## GaSb (approximate optical threshold, optical absorption, 298 K)
Experimental results
optical gap: 0.71 eV

## Zn0.92Co0.08O (film, 196 nm thick film, Tauc plot)
Experimental results
optical gap: 3.33 eV

## AgGaGe4Se10 (200 K)
Experimental results
optical gap: 2.3 eV

## AgI (approximate one-photon absorption edge, 1.6 K)
Experimental results
optical gap: 3.0 eV

## InSb (F-43m, zincblende, 293 K)
Experimental results
optical gap: 0.18 eV

## Cu2O (film, N-doped (Sample 3), Tauc-Lorentz fit, spectroscopic ellipsometry)
Experimental results
optical gap: 2.17 eV

## SnO2 (7.9e+20 carriers per cm³, direct, degenerate n-type, widened by Burstein-Moss shift)
Experimental results
optical gap: 4.62 eV

## InAs (absorption edge, direct, 298 K)
Experimental results
optical gap: 0.33 eV

## NaH3(SeO3)2 (α, optical absorption edge, 293 K)
Experimental results
optical gap: 4.95 eV

## EuTe4 (film, charge density wave gap, approximate, ~20 nm film on Si, transmittance spectroscopy)
Experimental results
optical gap: 0.23 eV

## CuInSe2 (film, nearly stoichiometric, deposited at 350 C)
Experimental results
optical gap: 0.94 eV

## Gd3Al5O12 (Ia-3d, garnet, UV/vis absorption)
Experimental results
optical gap: 5.87 eV